compound & method & density [g/cm³] \\
\hline
Ba(IO3)2(H2O) (C2/c) & experiment & 4.657 \\
Cu5FeS4 (hi-bornite, cubic, natural mineral, 513 K) & experiment & 5.008 \\
Co2B (tetragonal) & experiment & 8.05 \\
Ce (293 K) & experiment & 6.75 \\
TaB2 (ceramic, bulk density) & experiment & 12.4 \\
Cr2O3 (powder, pigment, specific gravity) & experiment & 5.1 \\
SiO2 (amorphous, vitreous silica, transparent Vitreosil fused silica) & experiment & 2.21 \\
FeSiO3 (298 K) & experiment & 3.97 \\
Al2O3 (R-3c, polycrystal, α, commercial continuous fibre) & experiment & 3.95 \\
FeSb2 (Pnn2, marcasite type) & experiment & 8.09 \\
Ca2B6O11(H2O)7 (P-1, meyerhofferite, X-ray density from cell) & experiment & 2.125 \\
ZnS (polycrystal, CVD, multispectral grade) & experiment & 4.09 \\
Pd2Si (P321, Fe2P type) & experiment & 9.68 \\
Li2ZnSnSe4 (monoclinic, calculated from X-ray cell) & experiment & 4.362 \\
MgF2 (P42/mnm, sellaite, artificial material) & experiment & 3.148 \\
LiHf2(PO4)3 (X-ray density) & experiment & 4.36 \\
Cu (800 K) & experiment & 8.701 \\
Ta2Be17 (hexagonal, theoretical density) & experiment & 5.05 \\
YLiF4 & experiment & 3.995 \\
Mg4Si6O15(OH)2(H2O)6 (sepiolite, printed as specific gravity) & experiment & 2 \\
Fe0.95O (298 K) & experiment & 5.73 \\
Ca3N2 (hexagonal) & experiment & 2.62 \\
Se (one of two values) & experiment & 4.82 \\
Ba4Ge3Se9Br2 (hexagonal) & experiment & 4.785 \\
Al2SiO4F2 (topaz, natural gem, 298 K) & experiment & 3.53 \\
Pb(SCN)2 (298 K) & experiment & 3.82 \\
K2Ca(SO4)2(H2O) (syngenite) & experiment & 2.5707 \\
Pb2(UO2)(PO4)2 (anhydrous parsonite) & experiment & 6.29 \\
ReTe2 (Pbca, orthorhombic) & experiment & 9.712 \\
TiO2 (I41/amd, anatase, pigment, specific gravity) & experiment & 3.9 \\
PbTe (Fm-3m, halite type, X-ray density) & experiment & 8.27 \\
Ca3Si2O7 (Ima2, kilchoanite, measured specific gravity) & experiment & 2.99 \\